Reported measurements

formula & method & monoclinic angle β [°] \\
\hline
Co(NO3)2(H2O)6 & experiment & 119 \\
Pd6P (deuterium-free host) & experiment & 110.41 \\
MgCl2(H2O)6 (MgCl2·6H2O type, monoclinic, 296 K) & experiment & 94 \\
AmCl3(H2O)6 & experiment & 93.62 \\
Tb2O3 (monoclinic) & experiment & 100.2 \\
Cu2P3I2 & experiment & 116.38 \\
Pu (powder, α, enriched to 99.9% 242Pu, 140 K) & experiment & 101.82 \\
(NH4)2VOF4(H2O) (monoclinic) & experiment & 80 \\
TcAl4 (monoclinic) & experiment & 100 \\
RuPSe (arsenopyrite type, 298 K) & experiment & 111.8 \\
MoCl3 (α) & experiment & 124.6 \\
Hg4SiS6 (monoclinic) & experiment & 109.72 \\
Na2ZrSi3O9(H2O)2 (catapleiite) & experiment & 90.41 \\
Na9Sb(Ge2S6)2 (monoclinic) & experiment & 106.59 \\
Te(S2O7)2 & experiment & 102.2 \\
WO2 (monoclinic) & experiment & 120.44 \\
NaH3(SeO3)2 (P21/n setting, 298 K) & experiment & 89 \\
BaS2 (YbS2 type) & experiment & 118.37 \\
Cr2Sn3Se7 (monoclinic layered polymorph) & experiment & 105.2 \\
Yb2Si2O7 & experiment & 101.84 \\
NaInP2O7 (NaFeP2O7 (II) type) & experiment & 112.21 \\
Pb28As12S46 (jordanite, natural, with up to 1.56% Tl) & experiment & 117.8 \\
TlFeP2O7 (NaFeP2O7 (I) type) & experiment & 105.82 \\
K0.33MoO3 (red bronze) & experiment & 92.62 \\
NbSe3 (monoclinic) & experiment & 109.3 \\
FeNbO4 (polycrystal, monoclinic, 298 K) & experiment & 90.181 \\
AsS (pararealgar) & experiment & 97.06 \\
NH4HgCl(SCN)2 & experiment & 100.72 \\
KZnBr3(H2O)2 (α, monoclinic) & experiment & 130.3 \\
HgLi2(PO3)4 & experiment & 91.89 \\
Hg3S2HfCl6 (monoclinic) & experiment & 91.78 \\
BaMnGaF7 (BaMnGaF7 type) & experiment & 91.13 \\